{"formula": "GaAs (4 K)", "source": "measured", "static permittivity": 12.56}
{"formula": "MgO (100 Hz to 10 kHz, 298 K)", "source": "measured", "static permittivity": 9.65}
{"formula": "ZnO (low-frequency, in the basal plane)", "source": "measured", "static permittivity": 8.47}
{"formula": "NiWO4 (at 5-500 kHz, along b, 298 K)", "source": "measured", "static permittivity": 13.6}